Values from experiment

## Fe0.952Ni0.048 (293 K)
Lab-measured results
resistivity: 19.9 μΩ cm

## V (293 K)
Lab-measured results
resistivity: 19.7 μΩ cm